SiO2 by measurement -> melting point 1724 °C
TaNi3 by measurement -> melting point 1545 °C
CaSO4 (in a closed container) by measurement -> melting point 1462 °C
NaAlSiO4 (after nepheline transforms to triclinic form at 1254 C) by measurement -> melting point 1526 °C
SrF2 by measurement -> melting point 1480 °C
MgAl2O4 (spinel, approximate, phase has a composition range) by measurement -> melting point 2100 °C
NiO (bunsenite) by measurement -> melting point 1955 °C
AlAs by measurement -> melting point 1750 °C
YVO4 (Nd-doped) by measurement -> melting point 1830 °C
ErPO4 by measurement -> melting point 2150 °C
ZrO2 (stabilised) by measurement -> melting point 2690 °C
CrB2 by measurement -> melting point 2280 °C